Reported measurements

According to lab measurements, Bi (commercially pure metal, 293 K) has a resistivity of 117 μΩ cm.
In the laboratory, Ta (1273 K) shows a resistivity of 54.8 μΩ cm.